Values from experiment

| compound | unit cell, measured |
|---|---|
| Ca7Si16O38(OH)2 (K-phase, triclinic cell, gamma 120 deg) | a = 9.7 Å, b = 9.7 Å, c = 12.25 Å |
| W (β, cubic) | a = 5.046 Å |
| PbS (300 K) | a = 5.94 Å |
| PbU4O13(H2O)4 (fourmarierite) | a = 13.986 Å, b = 16.4 Å, c = 14.293 Å |
| IrPb (P63/mmc, NiAs type, 298 K) | a = 3.993 Å, c = 5.566 Å |
| NaH2AsO4(H2O) | a = 8.452 Å, b = 10.36 Å, c = 5.166 Å |
| Ga (γ, 220 K) | a = 10.593 Å, b = 13.523 Å, c = 5.203 Å |
| HgLi2Tl (B2) | a = 3.35 Å |
| BaMgP2O7 (form I, alpha-Ca2P2O7 type) | a = 5.483 Å, b = 8.561 Å, c = 12.626 Å |
| PrTbPbSi2S8 (trigonal) | a = 8.91 Å, c = 26.385 Å |
| Fe (Im-3m, polycrystal, α, minor phase in melt-spun, nitrided NdFe11Ti alloy) | a = 2.87 Å |
| Fe(SO4)(OH)(H2O)2 (parabutlerite) | a = 20.13 Å, b = 7.38 Å, c = 7.22 Å |
| Ca2SiO4 (α'm, 1173 K) | b = 6.85 Å, c = 9.5 Å |
| Cd0.557Mn0.443S (P63mc, wurtzite, phase-boundary composition at 600 C, along a) | a = 4.071 Å |
| Li0.96Ti0.01Fe0.985Al0.01PO4 (powder, olivine) | a = 10.322 Å, b = 6.003 Å, c = 4.694 Å |
| LiPbPO4 | b = 18.64 Å, c = 4.938 Å |